Reported measurements

| composition | Curie-Weiss temperature [K], measured |
|---|---|
| EuAl2 (Fd-3m, C15) | 0 |
| CoAl2O4 (Fd-3m, spinel, 8% Co on B site) | -104 |
| MnTe (hexagonal layered) | -690 |
| (Nb0.1Mo0.9)0.99Fe0.01 (Im-3m, bcc) | -3 |
| ZrZn2 | 35 |
| Cr2As (P4/nmm, Cu2Sb type (C38)) | -2067 |
| CsMn0.25Ni0.75F3 (9H) | -26 |
| CaLaBaCu2.91Fe0.09O7 (Curie-Weiss fit 80-300 K with constant term) | 6.52 |
| TbNi2Si2 | 16 |
| K2TcBr6 (Fm-3m, K2PtCl6 type) | -75 |
| NiS2 (Pa-3, pyrite) | -1800 |
| Pr (polycrystal) | 7 |
| MnAl2O4 (Fd-3m, spinel, inversion degree 0.042, fit 40-300 K) | -153 |
| La2LiOsO6 (P21/c, double perovskite) | -154 |
| CePd2Si2 (I4/mmm, polycrystal, ThCr2Si2 type, 100 to 300 K) | -75 |
| CeCu2In (Fm-3m, L2_1 (Heusler)) | -30 |
| CoCl2 (layered hexagonal) | 38.1 |
| Rb2CuF4 | 13 |
| MnCr2S4 (fit above 300 K) | -10 |
| Fe0.94O (Curie-Weiss fit, 970-1500 K) | -90 |
| CeZn2 (Imma, KHg2 type) | -38 |
| Cr2F5 | -95 |
| Fe2(SO4)3 | -73 |
| Ho (P63/mmc, hcp, polycrystal or directional average) | 83 |